Experimental results

[lab-measured] SiP2O7 (AI, mean of six Si-O in SiO6 octahedron, Si site symmetry 3, for Si-O): bond length = 1.755 Å
[lab-measured] Co81P19 (amorphous, mean distance from partial pair distribution, for Co-Co): bond length = 2.54 Å
[lab-measured] Cu2Te (for Cu-Te): bond length = 2.667 Å
[lab-measured] FeS (NiAs type, for Fe-S): bond length = 2.49 Å
[lab-measured] Co (P63/mmc, powder, hcp, fitted with hcp model, for Co-Co): bond length = 2.484 Å
[lab-measured] NH4Al2Br7 (bridging bond in M2X7 anion, for Al-Br): bond length = 2.43 Å
[lab-measured] ReI3 (longer metal-metal bond in Re3 cluster, for Re-Re): bond length = 2.51 Å
[lab-measured] NH4F (P63mc, wurtzite, for N-H): bond length = 1.04 Å